Measured properties

composition & method & resistivity [μΩ cm] \\
\hline
Ag0.2972Pd0.7028 (300 K) & experiment & 40.7 \\
Bi (300 K) & experiment & 110 \\
Ni (polycrystal, 99.98% pure, annealed wire, 295.2 K) & experiment & 7.21 \\
Ti0.946Al0.054 (polycrystal, as-cast, 298 K) & experiment & 109 \\
Zr (298 K) & experiment & 40.02 \\
Cd (P63/mmc, hcp, along c, 293 K) & experiment & 8.36 \\
Fe0.952Ni0.048 (273 K) & experiment & 18.7 \\
Pt0.916W0.084 (nominal 8 wt% W alloy) & experiment & 65 \\
Ti & experiment & 39.1 \\
Fe (wire, 293 K) & experiment & 10 \\
V3Si (film, 293 K) & experiment & 65 \\
Er (P63/mmc, hcp, 1273 K) & experiment & 205 \\
La1.91Ba0.09CuO4 (in the basal plane, 250 K) & experiment & 5300 \\
Mo2C (P63/mmc, polycrystal, hexagonal close-packed L'3, 300 K) & experiment & 133 \\
Ni0.885Cr0.115 (273 K) & experiment & 70 \\
Pt (ideally pure, 295 K) & experiment & 10.42 \\